NaB15 (Imma, orthorhombic, calculated from crystal structure (X-ray density)) by measurement -> density 2.4 g/cm³
Al2O3 (α, commercial continuous fibre, >99 wt% Al2O3) by measurement -> density 3.9 g/cm³
Al (nominal value, 300 K) by measurement -> density 2.7 g/cm³
Se (gray trigonal) by measurement -> density 4.8 g/cm³
Ir (cubic) by measurement -> density 23 g/cm³
AgTe (empressite, specific gravity, 298 K) by measurement -> density 7.5 g/cm³
BaSe2 (C2/c, ThC2 type) by measurement -> density 4.9 g/cm³
AlCl3(NH3)6 (298 K) by measurement -> density 1.4 g/cm³